Experimental results

- SiO2 (point group 32, along c): static permittivity (measured) 4.3
- NaH3(SeO3)2 (deuterated, approximate, at 200 kHz, along a, 273 K): static permittivity (measured) 220
- HfO2 (monoclinic, approximate, 298 K): static permittivity (measured) 18
- SrSO4 (celestite, along b): static permittivity (measured) 18.5
- K0.47Na0.53NbO3 ([001]C-poled, free (constant stress), along a): static permittivity (measured) 2194
- ZnO (constant stress, in the basal plane): static permittivity (measured) 9.26
- GaAs (at 10 GHz, resistivity 1e7 ohm cm): static permittivity (measured) 12.3
- PbS (galena, from infrared data, 77 K): static permittivity (measured) 190